Na1.28Ca4.18Mg0.18Al10.30Si25.71O72(H2O)34 (stilbite) was studied experimentally, and its monoclinic angle β equals 128 °.
Mn10Sb2As2Si2O24 (parwelite) was studied experimentally, and its monoclinic angle β equals 95.83 °.
KCrO3Cl (powder) was studied experimentally, and its monoclinic angle β equals 91.33 °.
AgTaO3 (monoclinic perovskite type) was studied experimentally, and its monoclinic angle β equals 90.35 °.
PbIn2Se4 (monoclinic) was studied experimentally, and its monoclinic angle β equals 94 °.
As measured, Rb2CoI4 (Sr2GeS4 type) is found to have a monoclinic angle β of 109.8 °.
As measured, TlPb58As97S204 (dekatriasartorite) is found to have a monoclinic angle β of 78.153 °.
Mn4Fe2(PO4)4(OH)2(H2O)8 (jahnsite-(MnMnMn)) was studied experimentally, and its monoclinic angle β equals 100.42 °.
As measured, Ca5(SiO4)2CO3 (spurrite) is found to have a monoclinic angle β of 101.3 °.
As measured, OsO3F2 (monoclinic, high-temperature orange-yellow form) is found to have a monoclinic angle β of 93 °.
Pu (powder, β, I2/m setting, 366 K) was studied experimentally, and its monoclinic angle β equals 92.54 °.
As measured, TiCl3 (γ, AlCl3 type) is found to have a monoclinic angle β of 109.18 °.
NH4Sm(SO4)2(H2O)4 (monoclinic) was studied experimentally, and its monoclinic angle β equals 96.88 °.
As measured, KFeS2 (mC16) is found to have a monoclinic angle β of 112.5 °.
Cu2Pb2(Te4O11)(NO3)2 (monoclinic) was studied experimentally, and its monoclinic angle β equals 129.01 °.
Mg(NH3)6(ClO4)2 was studied experimentally, and its monoclinic angle β equals 93.6 °.